Values from experiment

| composition | unit cell, lab-measured |
|---|---|
| Ni2P (C22) | a = 5.86 Å, c = 3.37 Å |
| Bi2Ti2O7 (powder, cubic) | a = 20.68 Å |
| Pb2Sb2S5 (orthorhombic) | b = 11.4 Å |
| Ni1.5V0.5Zr (Fd-3m, C15) | a = 7.068 Å |
| MnCr2O4 (Fd-3m, H1_1 (spinel type)) | a = 8.45 Å |
| DyVO4 (I41/amd, zircon type) | a = 7.145 Å, c = 6.31 Å |
| CaAl2Ge1.5 (cubic) | a = 7.15 Å |
| USb (Fm-3m, NaCl type) | a = 6.204 Å |
| Ca(UO2)2(PO4)2(H2O)6 (P4/nmm, meta-autunite) | a = 6.98 Å, c = 8.42 Å |
| SrFe2As2 (film, undoped epitaxial film, before air exposure) | c = 12.33 Å |
| RbH2PO4 (I-42d, tetragonal (paraelectric, phase III), 298 K) | a = 7.622 Å, c = 7.315 Å |
| CuCl (F-43m, zincblende (B3), 298 K) | a = 5.41 Å |
| MoO3 (orthorhombic) | a = 3.928 Å, b = 13.968 Å, c = 3.667 Å |
| K0.33MoO3 (red bronze) | a = 14.299 Å, b = 7.737 Å, c = 6.394 Å |
| Cs2AgBi(NO2)6 (J2_1 or related) | a = 11.19 Å |
| AgCuSe (eucairite (orthorhombic), 298 K) | a = 4.105 Å, b = 20.35 Å, c = 6.31 Å |